Laboratory data

Fe0.3Be0.7 (P63/mmc, MgZn2 type, Fe site with 4 Fe neighbours, for Fe) | measured | hyperfine field 175 kOe
NpNi2 (polycrystal, Laves phase, Np site, for Np) | measured | hyperfine field 2350 kOe
Nd2Fe17N2.6 (18f site, 12-fold magnetic subgroup, for Fe, 85 K) | measured | hyperfine field 300 kOe
Fe2O3 (powder, α (haematite), extrapolated to 0 K, for Fe, 0 K) | measured | hyperfine field 544 kOe
Fe (Im-3m, bcc, for Fe, 4.2 K) | measured | hyperfine field 342 kOe
Ni (dilute implanted 129I impurity, substitutional site, for I, 4.2 K) | measured | hyperfine field 295 kOe
Y3Fe4.57Cr0.43O12 (garnet, octahedral a-site, zero external field, for Fe, 4.2 K) | measured | hyperfine field 550 kOe
Fe3O4 (powder, magnetite, spinel, A site, prepared from ferrous chloride, for Fe) | measured | hyperfine field 489 kOe
Ag5Fe3F14 (4(d) site, for Fe, 4.2 K) | measured | hyperfine field 584 kOe
Sm2Fe17N2.61 (powder, 18h site, for Fe, 85 K) | measured | hyperfine field 311 kOe
Fe89Zr11 (amorphous, average of field distribution, melt-spun, zero applied field, for Fe, 95 K) | measured | hyperfine field 197 kOe
Pt0.07Ni0.93 (for Pt, 29 K) | measured | hyperfine field 340 kOe
Y3Fe5O12 (dilute Cu2+ dopant on octahedral a-site, Ge4+ co-doped, average of very broad spectrum, approximate, for Cu, 4.2 K) | measured | hyperfine field 195 kOe
Cr0.3Co0.2Zn0.5Fe2O4 (Fd-3m, spinel, octahedral B site, for Fe, 298 K) | measured | hyperfine field 231.04 kOe
Fe3O4 (Fd-3m, spinel, A-site Fe3+, surface layers of bulk sample, for Fe) | measured | hyperfine field 489.2 kOe
Ni0.99Sn0.01 (for Sn) | measured | hyperfine field 18.5 kOe